Measured properties

Pb4(SO4)(CO3)2(OH)2 (P3, susannite) | experimental | unit cell a = 9.07 Å, c = 11.57 Å
PbO2 (α) | experimental | unit cell a = 5.5 Å, b = 5.95 Å, c = 4.95 Å
Ca2Pb2O5(OH)2 (orthorhombic) | experimental | unit cell a = 5.66 Å, b = 6.13 Å, c = 15.25 Å
Nb2O5 (α, monoclinic) | experimental | unit cell a = 21.2 Å, b = 3.82 Å, c = 19.39 Å
LaGa2 (hexagonal) | experimental | unit cell a = 4.33 Å
Pu (alpha) | experimental | unit cell a = 6.18 Å, b = 4.83 Å, c = 10.98 Å
Cu2Sb (tP6) | experimental | unit cell a = 4 Å
LuNi2B2C (I4/mmm, 298 K) | experimental | unit cell a = 3.47 Å
CrSe (P63/mmc, NiAs type) | experimental | unit cell a = 3.68 Å, c = 6.02 Å
Pb2Sb2O7 (Fd-3m, cubic E8_1) | experimental | unit cell a = 10.4 Å
RbO2 | experimental | unit cell a = 6.01 Å, c = 7.04 Å
Pd0.75Ag0.25 (298 K) | experimental | unit cell a = 3.93 Å